- KAlSi2O6 (leucite, anhydrous, for O, 1273 to 1573 K): activation energy of diffusion (experimental) 14 kcal/mol
- Ti (α, volume diffusion, cast Ti, for Be): activation energy of diffusion (experimental) 62.1 kcal/mol
- V (for V, 1873 to 2163 K): activation energy of diffusion (experimental) 91.5 kcal/mol
- Th (α, for O, 1273 to 1473 K): activation energy of diffusion (experimental) 49 kcal/mol
- Ti (polycrystal, β, second of two Arrhenius terms, for Mn, 1173 to 1873 K): activation energy of diffusion (experimental) 58 kcal/mol
- Ni0.4728Ga0.5272 (polycrystal, for Ga, 1083 to 1384 K): activation energy of diffusion (experimental) 34.2 kcal/mol
- Co (high-temperature self-diffusion, for Co): activation energy of diffusion (experimental) 61.9 kcal/mol
- Fe (α (ferrite), for C): activation energy of diffusion (experimental) 18.1 kcal/mol
- Cu (polycrystal, for Tm, 978 to 1223 K): activation energy of diffusion (experimental) 24.15 kcal/mol
- PbS (doped 0.5 mol% Bi2S3, annealed at stoichiometric sulfur pressure, for Pb, 773 to 1073 K): activation energy of diffusion (experimental) 24.5 kcal/mol
- Ag0.864Cd0.136 (for Ag, 773 to 1173 K): activation energy of diffusion (experimental) 40.96 kcal/mol
- U (Im-3m, γ (bcc), high-temperature linear part of Arrhenius plot, for Co): activation energy of diffusion (experimental) 12.57 kcal/mol
- Li0.9Mg0.1 (for Li): activation energy of diffusion (experimental) 14.5 kcal/mol
- Cu (for Bi, 1073 to 1348 K): activation energy of diffusion (experimental) 42.53 kcal/mol
- Ti0.95Fe0.05 (for Fe, 1123 to 1523 K): activation energy of diffusion (experimental) 39.6 kcal/mol
- SiO2 (α-quartz, for Na): activation energy of diffusion (experimental) 20.2 kcal/mol